Laboratory data

compound, source, saturation moment per atom [μB]
"MnNi0.8Cu0.2Si (at 21.6 kOe, 4.2 K)", experimental, 0.673
Ni0.98Al0.02 (extrapolated to 0 K), experimental, 0.54
"SmFe11Ti (I4/mmm, ThMn12 type, 293 K)", experimental, 1.306
"Mn3Cr2Ge3O12 (Ia-3d, garnet, extrapolated to 0 K; not saturated at 60 kOe)", experimental, 0.51
"Ni (Fm-3m, fcc, 0 K)", experimental, 0.6157
"HoFe1.6Mn0.4 (Fd-3m, powder, C15 (MgCu2 type), 4.2 K)", experimental, 2.22
SmNi4B, experimental, 0.025
"Co (P63/mmc, hcp, 0 K)", experimental, 1.72
"Er0.4Pr1.6Co13Fe4 (R-3m, Th2Zn17 type, 4.2 K)", experimental, 1.587
"Co2Cr0.6Fe0.4Al (film, Heusler, epitaxial film, deposition not fully optimized, low temperature)", experimental, 0.85
SmNi4B, experimental, 0.04
"SmRh2 (Fd-3m, cubic Laves)", experimental, 0.177
"TbFe10Cr2 (I4/mmm, ThMn12 type, 77 K)", experimental, 0.715
"Zn0.95Co0.05O (film, per Co ion)", experimental, 0.045
Co (0 K), experimental, 1.72
Co (0 K), experimental, 1.71
Fe0.919Pt0.081, experimental, 2.36
"Mn5Ge3 (P63/mcm, hexagonal Mn5Si3 (D8_8) type, earlier measurement)", experimental, 1.56
"GdCo5 (P6/mmm, CaCu5 type)", experimental, 0.267
LaCo5 (4.2 K), experimental, 1.18
"Y3Co5Ni6B4 (mean moment per Co atom, 4.2 K)", experimental, 0.028
Co2FeSi (at 4.2 or 5 K), experimental, 1.49
Co1.8Mn1.2O4 (spinel), experimental, 0.157
"Mg1.5FeTi0.5O4 (Fd-3m, polycrystal, spinel, quenched from 900 C)", experimental, 0.106
Fe3Co (approximate peak value of Fe-Co alloys near this composition), experimental, 2.5
Co2MnSn, experimental, 1.27
"Gd2Fe14C (powder, 4.2 K)", experimental, 1.06
Fe0.8Ni0.2, experimental, 2.22
"Sr2FeReO6 (I4/m, double perovskite, at 5 T, 4.2 K)", experimental, 0.26
Fe0.65Co0.35 (cubic), experimental, 2.46
Gd5Si4 (orthorhombic), experimental, 4.02
"CrO2 (P42/mnm, rutile)", experimental, 0.67